Measured properties

composition & method & unit cell \\
\hline
UBe12.49Cu0.51 (as cast) & experiment & a = 10.28 Å \\
AgI (F-43m, zinc blende (γ)) & experiment & a = 6.48 Å \\
Cu4Sn7S16 (trigonal) & experiment & a = 7.37 Å \\
MnAs (NiAs type) & experiment & a = 3.72 Å, c = 5.71 Å \\
CdSe (hexagonal, point group 6mm) & experiment & a = 4.3 Å \\
YBa2Cu4O8 (film, 248, 248 phase within multiphase film on (100) SrTiO3) & experiment & c = 27.22 Å \\
CsIO3 (perovskite, distorted perovskite, multiple cell) & experiment & a = 9.32 Å, b = 9.32 Å, c = 9.32 Å \\
Ga (orthorhombic, 298 K) & experiment & a = 4.52 Å, b = 7.66 Å, c = 4.52 Å \\
KClO3 (monoclinic) & experiment & a = 4.65 Å, b = 5.59 Å, c = 7.09 Å \\
MgSiO3 (I41/a, majorite (tetragonal garnet)) & experiment & a = 11.5 Å, c = 11.48 Å \\
HfGeTe (tetragonal) & experiment & a = 3.87 Å, c = 8.5 Å \\
Sc (P63/mmc, hcp, along c) & experiment & c = 5.27 Å \\
AcOF (cubic) & experiment & a = 5.93 Å \\
LiNi0.77Co0.1Mn0.1Cr0.03O2 (R-3m, powder, α-NaFeO2 type) & experiment & a = 2.87 Å, c = 14.2 Å \\
Bi2Sr2Ca2Cu3O10 (orthorhombic) & experiment & a = 5.42 Å, c = 37 Å \\
NH4NO3 (P-421m, G0_9 tetragonal, phase stable 84.2 to 125.2 C) & experiment & a = 5.74 Å \\
UGa (orthorhombic) & experiment & b = 7.6 Å, c = 9.42 Å \\
Cs(NpO2)(NO3)3 (R-3m) & experiment & a = 9.5 Å, c = 9.75 Å \\
Ti6Ge5 (Nb6Sn5 type) & experiment & a = 16.91 Å, b = 7.95 Å, c = 5.23 Å \\
SrTiO3 (Pm-3m, cubic perovskite, 298 K) & experiment & a = 3.9 Å \\
GdB66 (Fm-3c, YB66 type, boron-rich sample) & experiment & a = 23.47 Å \\
Nb3Ge (Pm-3n, A15, unirradiated, as-deposited, some site disorder) & experiment & a = 5.14 Å \\
CsZnYbTe3 (orthorhombic, 153 K) & experiment & a = 4.32 Å, c = 11.48 Å \\
Na3Nd(PO4)2 (orthorhombic, Pbc2_1 setting) & experiment & a = 15.87 Å, b = 13.95 Å, c = 18.47 Å \\